Values from experiment

## In2O3 (film, 6e+20 carriers per cm³, Sn-doped (ITO), sputtered film)
Experimental results
electron mobility: 60 cm²/(V s)

## GaAs (film, undoped epitaxial MOCVD film, total impurities 5e14 cm-3, 77 K)
Experimental results
electron mobility: 125000 cm²/(V s)

## GaSb (300 K)
Experimental results
electron mobility: 2500 cm²/(V s)

## HgTe (film, 3e+16 carriers per cm³, epitaxial, pyrolytic growth at 440 C, Hall, 77 K)
Experimental results
electron mobility: 110000 cm²/(V s)

## ZnO (film, Al-doped (2 wt% Al2O3), sputtered, 400 nm thick)
Experimental results
electron mobility: 20 cm²/(V s)

## Se
Experimental results
electron mobility: 1 cm²/(V s)

## SiC (P63mc, 4H, doping 1e16 cm-3, in the basal plane, 298 K)
Experimental results
electron mobility: 800 cm²/(V s)

## ZnO (P63mc, wurtzite, approximate maximum value over temperature, 80 K)
Experimental results
electron mobility: 2000 cm²/(V s)